Laboratory data

C (flagged as not well substantiated) by measurement -> work function 5 eV
Dy (polycrystal) by measurement -> work function 3.25 eV
Yb (approximate value) by measurement -> work function 2.6 eV
ThS (Richardson constant 100 A/cm2K2) by measurement -> work function 3.4 eV
LaB6 (thermionic) by measurement -> work function 2.87 eV
EuB6 (298 K) by measurement -> work function 4.89 eV
Pb (measured in UHV) by measurement -> work function 4.25 eV
BaO by measurement -> work function 1 eV
VC (1300 to 2100 K) by measurement -> work function 3.85 eV
Al by measurement -> work function 4.23 eV
Cu ((112) face) by measurement -> work function 4.53 eV
Sb (approximate, surface state affects value) by measurement -> work function 4.56 eV
Ta (one particular crystal face) by measurement -> work function 4.15 eV
W ((100) face) by measurement -> work function 4.58 eV
W ((233) face) by measurement -> work function 4.41 eV
PbTe (cubic, 298 K) by measurement -> work function 5 eV
Ca by measurement -> work function 2.89 eV
K (average over surfaces) by measurement -> work function 2.22 eV
Bi by measurement -> work function 4.25 eV
Mo (approximate mid-value of reported values) by measurement -> work function 4.3 eV
Hf by measurement -> work function 3.93 eV
TaC by measurement -> work function 4.22 eV
Cs2CO3 (film, thin interfacial layer, before annealing) by measurement -> work function 3.45 eV
Re (polycrystal, 300 K) by measurement -> work function 5.171 eV
GaAs ((100) face, 1e+18 carriers per cm³, n-type, Si-doped, c(8x2) Ga-rich reconstruction) by measurement -> work function 4.6 eV
Al (clean surface in vacuum) by measurement -> work function 4.25 eV
Mg (polycrystal) by measurement -> work function 3.62 eV
YSi2 by measurement -> work function 3.2 eV
In by measurement -> work function 4 eV
Cr (A2) by measurement -> work function 4.59 eV
W ((111) face, effective thermionic value, recommended) by measurement -> work function 4.4 eV
NdS (1200 K) by measurement -> work function 3.09 eV